Values from experiment

BiOCl (298.15 K) was studied experimentally, and its heat capacity equals 17.7 cal/(mol K).
As measured, LaSe (298 K) is found to have a heat capacity of 11.757 cal/(mol K).